Experimental results

In0.5Ga0.5P (lattice-matched to GaAs) | experimental | band gap 2.0 eV
SrTiO3 (cubic, approximate observed value) | experimental | band gap 3.0 eV
SiO2 (amorphous, vitreous, approximate value) | experimental | band gap 9.0 eV
NiO | experimental | band gap 4.0 eV
Ga0.80In0.20As0.17Sb0.83 (film, 2e+16 carriers per cm³, n-type, unintentionally doped, LPE layer, 300 K) | experimental | band gap 0.54 eV
CuInSe2 | experimental | band gap 0.98 eV
Fe0.94Mn0.06Si2 (Mn-doped FeSi2) | experimental | band gap 0.8 eV
InAs (F-43m, sphalerite, at Γ) | experimental | band gap 0.36 eV
Si (indirect, 300 K) | experimental | band gap 1.11 eV
CuAlSe2 (I-42d, chalcopyrite) | experimental | band gap 2.71 eV
InAs | experimental | band gap 0.41 eV
Si2Te3 | experimental | band gap 2.2 eV
GaN (F-43m, zinc-blende, approximate value) | experimental | band gap 3.27 eV
SiC | experimental | band gap 3.25 eV
Fe2O3 (R-3c, hematite, approximate value) | experimental | band gap 2.1 eV
LiGaGe2Se6 | experimental | band gap 2.64 eV
TiO2 (I41/amd, anatase, bulk, approximate) | experimental | band gap 3.2 eV
AlAs (F-43m, zincblende, indirect, 298 K) | experimental | band gap 2.15 eV
CsInTe2 | experimental | band gap 2.16 eV
PtSb2 (thermal gap, from intrinsic region 120-300 K, resistivity vs temperature) | experimental | band gap 0.11 eV
Te (trigonal, thermal gap) | experimental | band gap 0.33 eV
TiO2 (P42/mnm, rutile) | experimental | band gap 3.01 eV
CuInSe2 (film, direct, polycrystalline film, 300 K) | experimental | band gap 1.02 eV
C (Fd-3m, diamond, CVD) | experimental | band gap 5.5 eV